Cr7C3 (hexagonal) by measurement -> unit cell a = 13.98 Å, c = 4.532 Å
LiFeSO4F (triclinic) by measurement -> unit cell a = 5.175 Å, b = 5.494 Å, c = 7.222 Å
Mg1.64Fe1.36(PO4)2(OH)0.15(H2O)7.85 (baricite) by measurement -> unit cell a = 10.075 Å, b = 13.416 Å, c = 4.67 Å
Ca2Fe(PO4)2(H2O)4 (anapaite) by measurement -> unit cell a = 6.477 Å, b = 6.816 Å, c = 5.898 Å
KNbO3 (perovskite, cubic or pseudocubic perovskite cell) by measurement -> unit cell a = 4.007 Å
TiO (fcc lattice) by measurement -> unit cell a = 4.18 Å
Ni2LuHf (Pm-3m, CsCl type) by measurement -> unit cell a = 3.244 Å
IrV3 (Pm-3n, A15) by measurement -> unit cell a = 4.79 Å
Yb4Fe5O13 (P63/mmc, (4,1)-type) by measurement -> unit cell a = 3.503 Å, c = 53.03 Å
Mn5Ge3 (polycrystal) by measurement -> unit cell a = 7.17 Å, c = 5.04 Å
ZnSnN2 (β-NaFeO2 type, Pbn21 setting, a = 2a_w) by measurement -> unit cell a = 6.753 Å, b = 5.842 Å, c = 5.462 Å
LiOH (tetragonal) by measurement -> unit cell a = 3.56 Å, c = 4.34 Å
NdZnAl11O19 (P63/mmc, powder, magnetoplumbite) by measurement -> unit cell a = 5.583 Å, c = 21.882 Å
Cu(OH)Cl (α, α-Cu(OH)Cl type) by measurement -> unit cell a = 5.555 Å, b = 6.671 Å, c = 6.127 Å
In2O3 (Ia-3, D5_3 (bixbyite type)) by measurement -> unit cell a = 10.14 Å
Mn (P4132, β) by measurement -> unit cell a = 6.29 Å
Y0.99Ni5.01 by measurement -> unit cell a = 4.882 Å, c = 3.959 Å
Rb2ZrCl6 (Fm-3m, K2PtCl6 type) by measurement -> unit cell a = 10.18 Å
Yb2Ge2O7 (Fd-3m, cubic) by measurement -> unit cell a = 9.827 Å
Ni10SiV15 (octagonal quasicrystal, period along the eightfold axis) by measurement -> unit cell c = 6.3 Å
K2CsC60 (fcc) by measurement -> unit cell a = 14.292 Å
SiO2 (low tridymite (orthorhombic), below about 100 C, space group unknown) by measurement -> unit cell a = 17.3 Å, b = 10.1 Å, c = 8.2 Å
Ni13Ga7 (γ, hexagonal) by measurement -> unit cell a = 4.005 Å, c = 5.018 Å
SiO2 (coesite, 298 K) by measurement -> unit cell a = 7.152 Å, b = 12.379 Å, c = 7.152 Å